Laboratory data

According to lab measurements, Ne (Fm-3m, fcc) has a heat of fusion of 0.34 kJ/mol.
According to lab measurements, Na (Im-3m, bcc) has a heat of fusion of 2.6 kJ/mol.